{"formula": "InI (orthorhombic)", "source": "lab-measured", "unit cell": "a = 4.91 Å, b = 12.76 Å, c = 4.75 Å"}
{"formula": "NbB2 (hexagonal)", "source": "lab-measured", "unit cell": "a = 3.111 Å"}
{"formula": "CaSrV2O6(OH)2(H2O)3 (delrioite)", "source": "lab-measured", "unit cell": "a = 17.17 Å, b = 7.081 Å, c = 14.644 Å"}
{"formula": "Al6(PO4)2(PO3OH)2(OH)8(H2O)4 (planerite)", "source": "lab-measured", "unit cell": "a = 7.505 Å, b = 9.723 Å, c = 7.814 Å"}
{"formula": "(Mg0.75Fe0.25)2SiO4 (Fd-3m, spinel)", "source": "lab-measured", "unit cell": "a = 8.122 Å"}
{"formula": "Fe2Al3(AlSi5O18) (cordierite)", "source": "lab-measured", "unit cell": "c = 9.287 Å"}
{"formula": "Co5Ge7 (I4mm, tetragonal)", "source": "lab-measured", "unit cell": "a = 7.641 Å, c = 5.814 Å"}
{"formula": "B (β-tetragonal)", "source": "lab-measured", "unit cell": "a = 10.161 Å, c = 14.283 Å"}
{"formula": "V3Rh5 (ε, orthorhombic)", "source": "lab-measured", "unit cell": "a = 5.433 Å"}
{"formula": "Mg2Yb (P63/mmc, MgZn2 type)", "source": "lab-measured", "unit cell": "a = 6.223 Å, c = 10.085 Å"}
{"formula": "Zr5Ge4 (Zr5Si4 type)", "source": "lab-measured", "unit cell": "a = 7.24 Å, c = 13.16 Å"}
{"formula": "Mn3O4 (tetragonal spinel, pseudocubic spinel cell, 298 K)", "source": "lab-measured", "unit cell": "c = 9.45 Å"}
{"formula": "EuGa2Se4 (orthorhombic, subcell)", "source": "lab-measured", "unit cell": "a = 10.68 Å, b = 10.81 Å, c = 6.388 Å"}
{"formula": "DyHg (Pm-3m, CsCl type, 298 K)", "source": "lab-measured", "unit cell": "a = 3.676 Å"}
{"formula": "CuMnSb (F-43m, MgAgAs type)", "source": "lab-measured", "unit cell": "a = 6.066 Å"}
{"formula": "InOI (FeOCl type)", "source": "lab-measured", "unit cell": "a = 4.05 Å, b = 3.71 Å, c = 9.49 Å"}